Experimental results

Researchers measured MgAl2O4 (Fd-3m, spinel, typical value, natural gem) and found that its refractive index is 1.715.

When GaSb (zincblende) is measured, the refractive index is 3.7.